Experiment gives Pb2(UO2)5O6(OH)2(H2O)4 (sayrite) a unit cell of a = 10.704 Å, b = 6.96 Å, c = 14.533 Å.
Experiment gives Na2SO4 (orthorhombic Pnna, high-temperature phase above 177 C) a unit cell of a = 5.59 Å, b = 8.93 Å, c = 6.98 Å.
Experiments find that Ba0.98La0.01333TiO3 (P4mm, powder, tetragonal perovskite) has a unit cell of a = 3.995 Å, c = 4.017 Å.
Experiments find that Li0.04Mn0.96Te (P63/mmc, NiAs type) has a unit cell of a = 4.144 Å, c = 6.708 Å.
Experiment gives CrEr2S4 a unit cell of a = 12.56 Å, b = 12.48 Å, c = 7.54 Å.
Experiment gives CaSO4(H2O)2 (gypsum) a unit cell of a = 5.68 Å, c = 6.29 Å.
Experiment gives Zn (hcp) a unit cell of a = 2.664 Å, c = 4.945 Å.
Experiment gives Pt2MnGa (Fm-3m, L21, 298 K) a unit cell of a = 6.16 Å.